Some typical values of the forbidden gap are 0 eV for CsBiC₄ and 0 eV for yttrium hypocarbide (Y₂C).